Researchers measured Fe3(PO4)2(OH)3(H2O)5 (ferristrunzite) and found that its unit cell is a = 10.01 Å, b = 9.73 Å, c = 7.334 Å.